Values from experiment

## CoSO4(H2O)7 (monoclinic, 298 K)
Experimental results
elastic constant C55: 5.8 GPa

## HIO3 (orthorhombic, 298 K)
Experimental results
elastic constant C55: 21.93 GPa

## Fe2SiO4 (400 K)
Experimental results
elastic constant C55: 46 GPa

## ZnO (film, c-axis-oriented sputtered film on Al2O3, effective constants)
Experimental results
elastic constant C55: 38 GPa